Measured properties

compound & method & magnetic order \\
\hline
TiBe1.5Cu0.5 & experiment & ferromagnetic \\